Table 8. Bandgap of some solids
Material	$E_g$ (eV)
Cu2Tl2SnS4	1.4
HgIn2S4	2.0